Reported measurements

According to lab measurements, ErH3 (hexagonal (hcp metal sublattice), to fcc metal sublattice) has a transition pressure of 8 GPa.
In the laboratory, SnI4 (I, to metallic phase II) shows a transition pressure of 7.2 GPa.
In the laboratory, MnO (B1, approximate, to distorted B1 structure, on compression, 298 K) shows a transition pressure of 40 GPa.
According to lab measurements, Fe2O3 (R-3c, hematite, corundum type, to Pbnm perovskite or Rh2O3(II) structure) has a transition pressure of 30 GPa.
In the laboratory, Mg (P63/mmc, hcp (Mg-I), to bcc (Mg-II), 298 K) shows a transition pressure of 50 GPa.
In the laboratory, K2Zn(SO4)2 (solid-solid transition, phases not named, 475 K) shows a transition pressure of 0.39 GPa.
According to lab measurements, Dy (hR3 (Sm type), to hP4 (La type), 298 K) has a transition pressure of 17 GPa.
According to lab measurements, NH4NO3 (solid, between phases II and IV, 429.2 K) has a transition pressure of 0.7845 GPa.
In the laboratory, CaO (Fm-3m, NaCl type, to CsCl type) shows a transition pressure of 61 GPa.
According to lab measurements, Na3Si136 (type II clathrate, to metallic phase of unidentified structure, irreversible, 298 K) has a transition pressure of 10 GPa.
In the laboratory, Hg (γ (oP4), to δ, hcp Mg type) shows a transition pressure of 37 GPa.
In the laboratory, GaAs (Pmm2, GaAs(II), orthorhombic Pmm2, to orthorhombic GaAs(III), Imm2; on loading) shows a transition pressure of 24 GPa.
In the laboratory, GaN (P63mc, wurtzite, to rocksalt, onset on compression, sluggish reverse transformation, 300 K) shows a transition pressure of 54 GPa.
In the laboratory, In (I4/mmm, tI2-In, to oF4-In structure, 298 K) shows a transition pressure of 45 GPa.
According to lab measurements, KCl (Fm-3m, NaCl type, to CsCl type, shock compression, along [100]) has a transition pressure of 2.5 GPa.
According to lab measurements, Li (to hR1, 300 K) has a transition pressure of 39.7 GPa.